Values from experiment

Researchers measured RbTiOPO4 (mm2, d32, fundamental 1064 nm where available) and found that its second-harmonic coefficient is 3.8 pm/V.